Values from experiment

When SeO2 is measured, the unit cell is a = 8.37 Å, c = 5.062 Å.
Researchers measured Sr(Ni0.33Ta0.67)O3 (hexagonal ordered Ba(Sr0.33Ta0.67)O3 type) and found that its unit cell is a = 5.607 Å, c = 6.923 Å.
When C2.05FH0.18 (first-stage, hexagonal, average interlayer distance, layers not in registry) is measured, the unit cell is c = 6.25 Å.
When Cu8GeSe6 (β, hexagonal) is measured, the unit cell is a = 7.307 Å.
When CaHo2S4 (I-43d, Th3P4 type) is measured, the unit cell is a = 8.363 Å.
When (NH4)2SO4 (high-temperature form, paraelectric, setting Pmcn, 233 K) is measured, the unit cell is a = 5.979 Å, b = 10.612 Å, c = 7.762 Å.
When ScMnO3 (P63cm, hexagonal, LuMnO3 type) is measured, the unit cell is a = 5.826 Å.
Researchers measured Ba(Co0.5U0.5)O3 (perovskite, (NH4)3FeF6 type) and found that its unit cell is a = 8.374 Å.
When Ba(Cd0.5Os0.5)O3 ((NH4)3FeF6 type) is measured, the unit cell is a = 8.325 Å.
When Nb0.441Rh0.559 (orthorhombic) is measured, the unit cell is a = 2.827 Å, b = 4.77 Å, c = 13.587 Å.
Researchers measured Cs0.88Sn1.88Bi3.12Te7 (orthorhombic) and found that its unit cell is a = 4.388 Å, b = 33.139 Å, c = 12.608 Å.
When KSCN (KSCN type) is measured, the unit cell is a = 6.7 Å, b = 7.6 Å, c = 6.6 Å.
When YbIr2 (Fd-3m, MgCu2 type (C15)) is measured, the unit cell is a = 7.477 Å.
When Nb4AlC3 (P63/mmc, powder, 413 MAX) is measured, the unit cell is c = 24.19 Å.
Researchers measured Y0.35Ca0.65MnO3 (powder, orthorhombic perovskite) and found that its unit cell is a = 5.401 Å, b = 7.458 Å, c = 5.3 Å.
Researchers measured MoN (hexagonal) and found that its unit cell is a = 2.87 Å, c = 2.81 Å.
Researchers measured LiCoSbO4 (spinel, Li on tetrahedral sites) and found that its unit cell is a = 8.56 Å.
Researchers measured NiP (NiP type) and found that its unit cell is a = 6.05 Å, b = 4.881 Å, c = 6.89 Å.
Researchers measured U (orthorhombic) and found that its unit cell is a = 2.844 Å, b = 5.869 Å, c = 4.96 Å.
Researchers measured MgGa2O4 (Fd-3m, spinel) and found that its unit cell is a = 8.286 Å.
When Na3.8Sn0.9P0.1S3.9Br0.1 (tetragonal) is measured, the unit cell is a = 13.792 Å, c = 27.44 Å.
Researchers measured MgLiP (~C1) and found that its unit cell is a = 6.01 Å.
Researchers measured CrIn4S7 (spinel, CrS-In2S3 solid solution) and found that its unit cell is a = 10.65 Å.
Researchers measured CuHf2 (I4/mmm, C11b) and found that its unit cell is a = 3.164 Å, c = 11.153 Å.